formula & method & unit cell \\
\hline
PbS & experiment & a = 5.91 Å \\
TbCo3B2 (P6/mmm, 220 K) & experiment & a = 5.052 Å \\
TbNiAl0.4In0.6 (powder, 300 K) & experiment & a = 7.3 Å, c = 3.81 Å \\
Pb6(BO3)2(MoO4)O2 & experiment & a = 18.446 Å, b = 6.356 Å, c = 11.657 Å \\
InSe (ε) & experiment & c = 16.7 Å \\
Cu2CdSiSe4 (orthorhombic, low-temperature modification) & experiment & a = 7.979 Å \\
TiAu (P4/nmm, TiCu type (B11), room-temperature phase) & experiment & a = 3.33 Å \\
Bi2Te3 (R-3m, tellurobismuthite) & experiment & a = 4.39 Å, c = 30.6 Å \\